Measured properties

compound, source, Young's modulus [GPa]
"Zr0.85Y0.15O1.925 (polycrystal, cubic fluorite, 298 K)", measured, 233
"W0.95Re0.05 (polycrystal, indentation modulus, unimplanted, 200-300 nm depth)", measured, 419
Y, measured, 66.3
"Ti0.596Nb0.404 (polycrystal, β (bcc), VRH average of measured single-crystal constants)", measured, 87.4
"Cu (Fm-3m, fcc, in tension)", measured, 110
Fe0.813Ga0.187 (along [110]), measured, 145
Al (commercially pure), measured, 70.5
"SiO2 (amorphous, nominal value, 300 K)", measured, 70